Experimental results

Researchers measured Zn (electrical conductivity, 273 K) and found that its resistivity is 5.52 μΩ cm.
When W (Im-3m, bcc) is measured, the resistivity is 5.52 μΩ cm.
When Mg (473 K) is measured, the resistivity is 7.2 μΩ cm.
When W (Im-3m, bcc, 273 K) is measured, the resistivity is 5 μΩ cm.
When Sn (ideal, residual resistivity subtracted, 295 K) is measured, the resistivity is 11 μΩ cm.
When Cu0.9973Sn0.0027 (film, 0.5 wt% Sn, 293 K) is measured, the resistivity is 2.4 μΩ cm.
Researchers measured C (film, graphite, highly oriented film from 18 um polymer, 3200 C, in the basal plane, 77 K) and found that its resistivity is 40 μΩ cm.
When Nb (Im-3m, bcc, 300 K) is measured, the resistivity is 14.7 μΩ cm.
Researchers measured Ir (Fm-3m, fcc, 300 K) and found that its resistivity is 5.08 μΩ cm.
When Bi (conductivity, 87 K) is measured, the resistivity is 40.78 μΩ cm.
When Zn (P63/mmc, hcp, 293 K) is measured, the resistivity is 5.916 μΩ cm.
Researchers measured TaSe2 (2H, in the basal plane, 300 K) and found that its resistivity is 130 μΩ cm.